Measured properties

formula, source, microindentation hardness [kgf/mm²]
CeS (cubic), experimental, 683
"USi2 (β, hexagonal)", experimental, 700